Fe (electrolytic iron, 298 K) was studied experimentally, and its longitudinal speed of sound equals 5950 m/s.
Be (293 K) was studied experimentally, and its longitudinal speed of sound equals 12900 m/s.
Zn4Si2O7(OH)2(H2O) (hemimorphite, near a-c plane; along = direction cosines, along [-0.986,0.028,-0.167], 298 K) was studied experimentally, and its longitudinal speed of sound equals 5060 m/s.
As measured, CaCO3 (R-3c, calcite, average P-wave velocity of mineral) is found to have a longitudinal speed of sound of 6600 m/s.
Ni (mode not stated in source) was studied experimentally, and its longitudinal speed of sound equals 5600 m/s.
As measured, La is found to have a longitudinal speed of sound of 2770 m/s.
As measured, ZnO (ceramic, microwave sintered, extrapolated to zero porosity) is found to have a longitudinal speed of sound of 5880 m/s.
As measured, H2O (ice, polar ice sheet, maximum density, 253 K) is found to have a longitudinal speed of sound of 3840 m/s.
Be (isotropic, derived from tabulated elastic moduli) was studied experimentally, and its longitudinal speed of sound equals 12900 m/s.
As measured, Zn4Si2O7(OH)2(H2O) (hemimorphite, near a-c plane; along = direction cosines, along [-0.773,0.016,-0.634], 298 K) is found to have a longitudinal speed of sound of 5590 m/s.
Zn (polycrystal, hcp) was studied experimentally, and its longitudinal speed of sound equals 4110 m/s.
As measured, Zn4Si2O7(OH)2(H2O) (hemimorphite, near a-b plane; along = direction cosines, along [-0.742,0.671,-0.001], 298 K) is found to have a longitudinal speed of sound of 5860 m/s.
WC was studied experimentally, and its longitudinal speed of sound equals 6660 m/s.
MgAl2O4 (Fd-3m, spinel, average value) was studied experimentally, and its longitudinal speed of sound equals 9700 m/s.
As measured, Zn4Si2O7(OH)2(H2O) (hemimorphite, near a-b plane; along = direction cosines, along [-0.533,0.846,0.005], 298 K) is found to have a longitudinal speed of sound of 6160 m/s.
Al2O3 (ceramic) was studied experimentally, and its longitudinal speed of sound equals 10800 m/s.